{"formula": "Te (thermal work function)", "source": "measured", "work function [eV]": 4.7}